Laboratory data

Researchers measured CaF2 (polycrystal, cubic, isotropic average from single-crystal data, 293 K) and found that its Poisson's ratio is 0.29.